MgTiO3 (R-3, at 589 nm, geikielite, least principal value) | measured | refractive index 1.95
Ca3(PO4)2 (at 589 nm, greatest principal value) | measured | refractive index 1.629
SrCO3 (at 589 nm, strontianite, aragonite type, low end of mineral range, Ca- and Ba-poor, greatest principal value) | measured | refractive index 1.666
SiO2 (amorphous, at 365 nm, fused quartz, Homosil/Herasil/Infrasil) | measured | refractive index 1.4746
Ba(ClO4)2(H2O)3 (at 589.6 nm, hexagonal) | measured | refractive index 1.533
Na2SiO3(H2O)6 (at 589 nm, β, least principal value) | measured | refractive index 1.465
Cs2Mg(SO4)2(H2O)6 (at 589 nm, monoclinic Tutton's salt, greatest principal value) | measured | refractive index 1.4916
LiNb0.03Ta0.97O3 (at 589.3 nm, in the basal plane, 293 K) | measured | refractive index 2.1902
MgF2 (film, at 589 nm) | measured | refractive index 1.39
Cs2PoCl6 | measured | refractive index 1.86
CsTb(SO4)2(H2O)4 (P21/c, at 435 nm, greatest principal value) | measured | refractive index 1.562
NH4I (long-wavelength limit, n infinity) | measured | refractive index 1.633
CaSO4 (at 589 nm, anhydrite, greatest principal value, 298 K) | measured | refractive index 1.613
CdS (at 575 nm, hexagonal, in the basal plane) | measured | refractive index 2.518
(NH4)9(WO3)5F9 (at 589 nm, middle principal value) | measured | refractive index 1.725
ZnTe (at 700 nm, cubic, -43m) | measured | refractive index 2.91
Mg3V6O13 (at 589 nm, middle principal value) | measured | refractive index 2.1
TiO2 (Pbca, at 589 nm, brookite, middle principal value) | measured | refractive index 2.6
ZnSe (at 548 nm, cubic) | measured | refractive index 2.66
InSb (near the band gap wavelength) | measured | refractive index 4
NaNO3 (at 589.3 nm, in the basal plane) | measured | refractive index 1.584
CaF2 (at 700 nm) | measured | refractive index 1.431
ZnSe (near the band gap, on its long-wavelength side, 300 K) | measured | refractive index 2.8
Al2O3 (R-3c, at 694.3 nm, corundum (ruby), doped with 0.05 wt% Cr2O3, in the basal plane, 298 K) | measured | refractive index 1.763
U4Mo7O32(H2O)20 (amorphous, at 589 nm, moluranite) | measured | refractive index 1.975
ZnO (wurtzite, wavelength within 546-633 nm, along c) | measured | refractive index 2.015
Ag (film, at 650 nm, evaporated on glass, annealed or aged) | measured | refractive index 0.07
Ce2(MoO4)3 (at 589 nm) | measured | refractive index 2.019
Ca2Mn(AsO4)2(H2O)2 (at 589 nm, least principal value) | measured | refractive index 1.701
Al2SiO5 (andalusite, approximate average index) | measured | refractive index 1.64
NH2SO3H (at 546.1 nm, greatest principal value) | measured | refractive index 1.568
Ba2NaNb5O15 (at 532.1 nm, along c) | measured | refractive index 2.2502